Laboratory data

By experiment, one obtains for PtAs2 a melting point of 1500 °C.

Measurements on P (violet) yield a melting point of 593 °C.

Measurements on Ba5(PO4)3Cl (hexagonal) yield a melting point of 1580 °C.

Measurements on Tb(NO3)3(H2O)6 (melts in its own crystal water) yield a melting point of 89 °C.

By experiment, one obtains for As (gray, under pressure, 36 atm) a melting point of 814 °C.

Measurements on Cu (rounded to nearest 10 C) yield a melting point of 1080 °C.

Measurements on U (approximate value) yield a melting point of 1130 °C.

Measurements on MoF5 yield a melting point of 64 °C.

By experiment, one obtains for AuCu (disordered fcc, 18K alloy, 25 wt% Cu) a melting point of 910 °C.

Measurements on Fe2Zr yield a melting point of 1630 °C.

Measurements on Hf (Im-3m, bcc) yield a melting point of 2230 °C.

Measurements on POClBr2 yield a melting point of 31 °C.

By experiment, one obtains for CrSi2 a melting point of 1520 °C.

Measurements on GaP (zincblende) yield a melting point of 1450 °C.

Measurements on Ag0.904Cd0.096 (melting point or solidus) yield a melting point of 910 °C.

By experiment, one obtains for Ni(NO3)2(H2O)6 (melts in own crystal water) a melting point of 57 °C.

Measurements on W (rounded to nearest 10 C) yield a melting point of 3400 °C.

Measurements on WO2Cl2 yield a melting point of 266 °C.

Measurements on Ca0.6Na0.8Al2Si3.6O11.2 (labradorite) yield a melting point of 1400 °C.

By experiment, one obtains for Pu a melting point of 640 °C.

Measurements on YC2 yield a melting point of 2400 °C.

Measurements on K yield a melting point of 63 °C.

By experiment, one obtains for SrO (relative to alumina at 2042 C) a melting point of 2660 °C.

Measurements on ScB12 (tetragonal) yield a melting point of 2040 °C.